Laboratory data

Task: give the experimental result for PrCrO3 (GdFeO3 type).
Answer: unit cell b = 5.48 Å

Task: give the experimental result for Ba8Cu5.9Ge40.1 (Pm-3n, type-I clathrate, 298 K).
Answer: unit cell a = 10.694 Å

Q: What unit cell has been measured for KB5O8(H2O)4?
A: b = 11.11 Å.

Q: What unit cell has been measured for FeTe (P4/nmm, PbO structure)?
A: a = 3.825 Å, c = 6.291 Å.

Q: What unit cell has been measured for SrFe12O19 (P63/mmc)?
A: c = 22.98 Å.

Task: give the experimental result for BaGe2S5 (cubic).
Answer: unit cell a = 14.899 Å

Q: What unit cell has been measured for CuPrS2 (monoclinic)?
A: a = 6.42 Å, b = 6.86 Å, c = 7.21 Å.

Task: give the experimental result for ZrBe13 (Fm-3c, NaZn13 type).
Answer: unit cell a = 10.067 Å

Task: give the experimental result for Cu2GeSe3 (monoclinic).
Answer: unit cell c = 11.19 Å

Q: What unit cell has been measured for CsSr(N3)3?
A: a = 9.174 Å, b = 10.173 Å, c = 9.008 Å.

Q: What unit cell has been measured for RbClO3 (R3m)?
A: a = 6.089 Å, c = 8.174 Å.

Q: What unit cell has been measured for CaTiO3 (perovskite, monoclinic (pseudocubic))?
A: a = 7.65 Å, b = 7.65 Å, c = 7.65 Å.